Laboratory data

compound & method & isomer shift [mm/s] \\
\hline
FeOOH (γ (lepidocrocite), vs alpha-Fe, for Fe, 298 K) & experiment & 0.38 \\
KFe(Fe(CN)6) (soluble Prussian blue, low-spin Fe(II) site, relative to Fe metal, for Fe, 1.6 K) & experiment & 0.06 \\
Fe2Ta (P63/mmc, C14, relative to alpha-Fe, for Fe, 4.2 K) & experiment & -0.08 \\
Fe2(SO4)3 (against iron in stainless steel, for Fe) & experiment & 0.53 \\
CuAgFeSnS4 (relative to BaSnO3 source, for Sn) & experiment & 1.38 \\
SmS (Fm-3m, powder, NaCl type, relative to 149Eu in EuF3 source; semiconducting phase, for Sm, 298 K) & experiment & -0.72 \\
ZnAl2O4 (Fd-3m, spinel, centre shift including second-order Doppler shift, relative to wurtzite ZnO, A site, for Zn, 4.2 K) & experiment & -0.01319 \\
EuCrO3 (against 151Sm (SmF3) source, for Eu, 295.5 K) & experiment & 0.68 \\
Fe0.745Ni0.255 (α2 martensite, relative to α-Fe at 295 K; phase in Dronino meteorite, for Fe, 295 K) & experiment & 0.066 \\
Fe0.91C0.09 (martensite, against α-Fe; Fe next-nearest neighbour to octahedral C, for Fe, 65 K) & experiment & 0.12 \\
Fe4(Fe(CN)6)3 (insoluble Prussian blue, low-spin Fe(II) site, against sodium nitroprusside, for Fe, 1.6 K) & experiment & 0.31 \\
FeAl2O4 (spinel, centre shift vs Fe, tetrahedral Fe2+, for Fe, 298 K) & experiment & 0.91 \\
SrTiO3 (dilute Fe3+ impurity, Fe-Mo co-doped crystal, vs sodium nitroprusside, for Fe) & experiment & 0.55 \\
TeF6 (against 125I/Cu, for Te) & experiment & -1.4 \\
Fe5Ge3 (P63/mmc, B8_2, 2c site, relative to iron, for Fe, 520 K) & experiment & 0.11 \\
Mg0.13Fe0.87SiO3 (Pbca, orthopyroxene, M2 site, against metallic iron at 295 K, for Fe, 77 K) & experiment & 1.26 \\